Laboratory data

- Cr (Im-3m, bcc, bulk, spin-density wave): Néel temperature (measured) 312 K
- CuSO4: Néel temperature (measured) 34.5 K
- DyFeO3 (perovskite): Néel temperature (measured) 645 K
- Ce2RhIn8: Néel temperature (measured) 2.8 K